Ge (cubic, 0 K) by measurement -> transverse speed of sound 3.207 km/s
(Mg0.91Fe0.081)2SiO4 (olivine, Hill average of single-crystal constants, 298 K) by measurement -> transverse speed of sound 4.871 km/s
Ta (cubic, 0 K) by measurement -> transverse speed of sound 2.066 km/s
NaBi(MoO4)2 (I41/a, scheelite type, polarised in basal plane, along [110]) by measurement -> transverse speed of sound 2.081 km/s
(ZrO2)0.88(Y2O3)0.12 (Fm-3m, fluorite, Hill average from single-crystal constants, 298 K) by measurement -> transverse speed of sound 3.989 km/s
SiC (macroscopically isotropic) by measurement -> transverse speed of sound 7.6 km/s
ZnS (cubic, along [111], 300 K) by measurement -> transverse speed of sound 2.56 km/s
GaP (F-43m, zincblende, along [100]) by measurement -> transverse speed of sound 4.12 km/s
CaWO4 (tetragonal, Hill average of single-crystal elastic constants, 295 K) by measurement -> transverse speed of sound 2.465 km/s
CaSO4 (anhydrite, isotropic polycrystal average) by measurement -> transverse speed of sound 3.37 km/s
SiO2 (quartz, natural) by measurement -> transverse speed of sound 3.531 km/s
Al0.8Cr1.2O3 (R-3c, polycrystal, α-corundum structure) by measurement -> transverse speed of sound 5.34 km/s